Values from experiment

- Ca4Fe2Al2O10 (celite): melting point (lab-measured) 1418 °C
- SiH3Br: melting point (lab-measured) -93.8 °C
- MnSiO3: melting point (lab-measured) 1323 °C
- Mo5Si3 (I4/mcm, D8m, congruent): melting point (lab-measured) 2180 °C
- Pt0.826Rh0.174 (10% Rh, taken as weight percent): melting point (lab-measured) 1850 °C
- Ti5Si4 (Zr5Si4 type, incongruent): melting point (lab-measured) 1920 °C
- P4N4Cl8: melting point (lab-measured) 122.8 °C
- K2Mo3O10: melting point (lab-measured) 568 °C
- K (Im-3m, bcc): melting point (lab-measured) 62.3 °C
- CuO: melting point (lab-measured) 1328 °C
- LaPbBiS4 (orthorhombic, congruent): melting point (lab-measured) 752 °C
- Pa: melting point (lab-measured) 1554 °C